Laboratory data

compound, source, work function [eV]
"MnO2 (β, pyrolytic, n-type, high vacuum after heat treatment)", lab-measured, 5.4
Ru ((0001) face), lab-measured, 5.5